Q: What resistivity has been measured for TiSi2 (bulk material, depends strongly on preparation)?
A: 17 μΩ cm.

Q: What resistivity has been measured for NdO (Fm-3m, NaCl type, 300 K)?
A: 70 μΩ cm.

Task: give the experimental result for Hg (solid, along c, 197 K).
Answer: resistivity 15 μΩ cm

Q: What resistivity has been measured for Co (hcp)?
A: 6.3 μΩ cm.

Task: give the experimental result for Ti3AlC2 (polycrystal, 95.3% dense, pressureless sintered).
Answer: resistivity 39 μΩ cm

Q: What resistivity has been measured for PdSi (film, thin film formed by beam-annealing metal on silicon)?
A: 20 μΩ cm.

Task: give the experimental result for Al (99.5% purity, 293 K).
Answer: resistivity 2.8 μΩ cm

Q: What resistivity has been measured for Cu0.480Ni0.520 (alloy, composition converted from wt%, 400 K)?
A: 50 μΩ cm.

Q: What resistivity has been measured for Mn0.05Ti0.95O (Fm-3m, ceramic, NaCl type, conductivity, metallic, 500 K)?
A: 444 μΩ cm.

Q: What resistivity has been measured for Ni (printed as conductivity, 273 K)?
A: 6.2 μΩ cm.

Q: What resistivity has been measured for Cu0.946Au0.054 (polycrystal, 85 wt% Cu, 293 K)?
A: 4.3 μΩ cm.

Q: What resistivity has been measured for V (973.2 K)?
A: 63 μΩ cm.